Reported measurements

- GaAs (F-43m, zincblende): zone-centre LO phonon (experimental) 35.4 meV
- ZnSe (film, epitaxial on GaAs, 1.8 K): zone-centre LO phonon (experimental) 31.6 meV
- ZnO (P63mc, wurtzite, spacing of exciton phonon replicas): zone-centre LO phonon (experimental) 72 meV
- InP (F-43m, zincblende, 300 K): zone-centre LO phonon (experimental) 42.14 meV
- InP (from replica of bound-exciton line): zone-centre LO phonon (experimental) 43.9 meV
- Zn0.12Cd0.10Hg0.78Te (CdTe-like mode): zone-centre LO phonon (experimental) 20.5 meV
- ZnSe (90 to 250 K): zone-centre LO phonon (experimental) 31.7 meV
- ZnO (approximate): zone-centre LO phonon (experimental) 72 meV
- GaN (approximate): zone-centre LO phonon (experimental) 92 meV
- AlP (listed as maximum phonon energy): zone-centre LO phonon (experimental) 62 meV
- InAs (300 K): zone-centre LO phonon (experimental) 30.2 meV
- MgO (Fm-3m, rocksalt): zone-centre LO phonon (experimental) 92.2 meV
- AlAs (approximate value): zone-centre LO phonon (experimental) 50 meV
- PbS (rock salt, 4 K): zone-centre LO phonon (experimental) 25.4 meV
- GaAs (p-type, from replica spacing of 1.441 eV band, 4.2 K): zone-centre LO phonon (experimental) 36 meV